Laboratory data

compound	Néel temperature (lab-measured) [K]
Nd2CuO4 (approximate, Cu sublattice ordering)	250
GdAlO3	3.876
La2CuO4 (sample-dependent, lowered by slight hole doping; reentrant spin-glass behaviour at low temperature)	100
NdFeAsO (Cmme, orthorhombic, Fe sublattice, spin-density wave)	137
NaNiF3	149
Sr(Mn0.5W0.5)O3 (perovskite)	10
DyAsO4 (zircon type (orthorhombic below Jahn-Teller transition))	2.4
Rb2FeF5	9.3
CeCuGa3 (I4mm, polycrystal, BaNiSn3 type)	2.3
LiMn2O4 (spinel, long-range order coexists with diffuse magnetic scattering)	65
Sm2CuO4 (T' structure, Sm moment ordering, undoped non-superconducting)	5.95
NaFeO2 (β, weak ferromagnetism sets in at same temperature)	723
LiFe2F6 (tri-rutile)	105
DyCoO3	3.6
Ce3PtIn11 (P4/mmm, upper of two successive antiferromagnetic transitions)	2.2
SmFeO3 (perovskite)	673